Measurements on K2CsC60 (polycrystal) yield a unit cell of a = 14.29 Å.
Measurements on Al2O3 (γ, conventional cubic cell, tripled supercell proposed) yield a unit cell of a = 7.9 Å.
Measurements on Ca1.5Mg1.5Ni9 (R-3m, PuNi3 type) yield a unit cell of a = 4.92 Å, c = 23.8 Å.
Measurements on La2CuO4 (ceramic, oxygen-annealed La2CuO4+delta, average one-phase refinement, 298 K) yield a unit cell of a = 5.36 Å, b = 13.17 Å, c = 5.4 Å.